Measured properties

- InP (magnetic field parallel to [100], heavy holes, 110 K): hole mass (measured) 0.56 m_e
- Si (averaged effective mass): hole mass (measured) 0.5 m_e
- P (Cmce, black, principal component 1): hole mass (measured) 0.17 m_e